Reported measurements

[measured] Ru (P63/mmc, hcp): Young's modulus = 417 GPa
[measured] SiC (whisker, along whisker axis, supplier data): Young's modulus = 483 GPa
[measured] W (drawn wire): Young's modulus = 407 GPa
[measured] MgAl2O4 (ceramic, spinel, 1573 K): Young's modulus = 139 GPa
[measured] ZrH0.72 (1000 K): Young's modulus = 40 GPa
[measured] Rh (298 K): Young's modulus = 386.4 GPa
[measured] LiYF4 (Tm-doped laser crystal): Young's modulus = 85 GPa
[measured] Al2O3 (ceramic, 99.6% Al2O3 substrate): Young's modulus = 370 GPa